Values from experiment

| composition | zone-centre TO phonon [meV], lab-measured |
|---|---|
| InSb (F-43m, zincblende) | 22.3 |
| HgTe (zincblende, 4 K) | 14.6 |
| PbTe (Fm-3m, cubic) | 3.9 |
| GaP (F-43m, zincblende, 4 K) | 45.33 |